Laboratory data

compound	hyperfine field (lab-measured) [kOe]
Fe2(SO4)3 (saturation value, rounded to 10 kG, for Fe)	550
CuFe2O4 (tetragonal, octahedral B site, for Fe, 300 K)	514
Ca0.3Gd2.7Sn0.3Fe4.7O12 (garnet, octahedral a site, for Sn, 77 K)	204
Fe3O4 (Fd-3m, magnetite, tetrahedral site, for Fe, 300 K)	493
Co (hcp, domain wall center, for Co, 298 K)	218
Fe3Al (Fm-3m, DO3, A site, four Fe nearest neighbours, for Fe, 298 K)	210
Gd2Ni17 (first of two components, for Gd, 4.2 K)	270
FeAsO4(H2O)2 (scorodite, Fe3+ site, for Fe, 4 K)	520
K2FeF5(H2O) (C2/c, powder, approximate, saturation value at 0 K, for Fe, 0 K)	520
Fe3O4 (Fd-3m, film, spinel, A-site Fe3+, surface layers of 100 nm film, for Fe)	481.4
FeI2 (for Fe, 4.2 K)	74
Ni (at dilute Te impurity nuclei from 125Sb doping, for Te)	170
Fe0.931Co0.069Cl2(H2O)2 (for Fe, 4.2 K)	251
CuCr2Se4 (Sn impurity probe, for Sn)	490
Fe5C2 (χ, site with smallest field, for Fe, 298 K)	111
YbCl3(H2O)6 (paramagnetic, slow relaxation, for Yb, 4.2 K)	2970
Fe16N2 (α'', Fe site, 1st neighbour of N, for Fe, 293 K)	288
Fe (131Xe impurity implanted at room temperature, unannealed, intermediate-field site, vacancy-associated, for Xe)	1130
La0.6Sr0.4FeO3 (R-3c, rhombohedral, Fe(3-x)+ sextet 2, oxygen-deficient, quenched in CO/CO2 90:10, for Fe, 130 K)	526.4
FeCl2(H2O)4 (x component, for Fe)	440
Fe2O3 (maghemite, for Fe, 300 K)	505
Fe3O4 (Fd-3m, spinel, B site Fe2.5+, for Fe, 298 K)	460
Fe (for Fe, 4.2 K)	340
Fe (at impurity nucleus in host metal, for V, 273 K)	84.6
NiCr2O4 (polycrystal, spinel, tetrahedral A site, for Ni)	440
Mn1.8Fe0.2Sb (for Fe, 300 K)	56.3
Fe3O4 (Fd-3m, magnetite, sextet with 59.8% of area, stoichiometric, for Fe, 298 K)	461
Ni0.98Co0.02 (powder, for Co, 298 K)	111
CaMnO3 (at Sn impurity nuclei, value for 0 K, field negative, for Sn, 0 K)	75
Fe0.28TaS2 (average over a distribution of Fe sites, for Fe, 4.2 K)	185
Fe (dilute substitutional Cs-133 impurity in Fe, implanted Xe-133 source, for Cs)	280
Fe80P13C7 (amorphous, for Fe)	255